Measured properties

Task: give the experimental result for KCl (for K).
Answer: vacancy migration energy 0.77 eV

Q: What vacancy migration energy has been measured for Fe (Im-3m, α (bcc), recovery stage III)?
A: 0.6 eV.

Q: What vacancy migration energy has been measured for Pb (Fm-3m, fcc, monovacancy)?
A: 0.54 eV.

Q: What vacancy migration energy has been measured for Au0.7Ni0.3?
A: 1.1 eV.